Reported measurements

- SiO2 (quartz (low, below 573 C)): density (experimental) 2.6 g/cm³
- Tb (293 K): density (experimental) 8.3 g/cm³
- Pb3SO6 (β, monoclinic, calculated from X-ray cell): density (experimental) 7.6 g/cm³
- Cd (given as specific gravity, 293 K): density (experimental) 8.7 g/cm³
- Sr (bcc, 887 K): density (experimental) 2.5 g/cm³
- CeO2 (Fm-3m, fluorite): density (experimental) 7.2 g/cm³
- NbS3 (P-1, distorted ZrSe3 type): density (experimental) 4.1 g/cm³
- Pm2(SO4)3(H2O)8 (monoclinic): density (experimental) 2.9 g/cm³
- Bi2Te3 (hexagonal, 298 K): density (experimental) 7.9 g/cm³
- EuF2 (293 K): density (experimental) 6.5 g/cm³
- Zn7Al4(SiO4)6(OH)2(H2O)9 (zinalsite): density (experimental) 3 g/cm³
- K0.89Na0.06Rb0.05Al1.3Li1.7Al0.6Si3.4O10(OH)0.5F1.5 (C2/m, polylithionite 1M, from cell volume): density (experimental) 2.8 g/cm³
- Zn3(PO4)2(H2O)4 (β-hopeite): density (experimental) 3 g/cm³
- HfGeSe (tetragonal, X-ray density from lattice parameters): density (experimental) 9.8 g/cm³
- V (bcc, 293 K): density (experimental) 6.1 g/cm³
- S (specific gravity): density (experimental) 2.1 g/cm³
- Ca3Cr2(SiO4)3 (Ia-3d, uvarovite (garnet)): density (experimental) 3.8 g/cm³
- TiO2 (P42/mnm, rutile, specific gravity of pigment): density (experimental) 4.2 g/cm³
- CaB2O4 (Pccn, calciborite): density (experimental) 2.9 g/cm³
- Mg2SiO4 (Pnma, olivine): density (experimental) 3.2 g/cm³
- Ba2Ni2Fe12O22 (Y-type hexaferrite): density (experimental) 5.4 g/cm³
- Cd(N3)2 (orthorhombic): density (experimental) 3.2 g/cm³
- Ti (α hexagonal): density (experimental) 4.5 g/cm³
- In: density (experimental) 7.3 g/cm³
- Cu2S (chalcocite, given as specific gravity): density (experimental) 5.6 g/cm³
- Al2SiO5 (orthorhombic): density (experimental) 3.2 g/cm³
- CuSbS2 (Pnma, chalcostibite, natural mineral): density (experimental) 5 g/cm³
- Rb4GeP4S12 (monoclinic): density (experimental) 2.7 g/cm³
- WTe2 (orthorhombic): density (experimental) 9.5 g/cm³
- SiC (α (6H)): density (experimental) 3.2 g/cm³
- Pb6CrCl6O6(H2O)2 (R-3, yedlinite): density (experimental) 5.8 g/cm³
- Al2O3 (crystal specific gravity): density (experimental) 4 g/cm³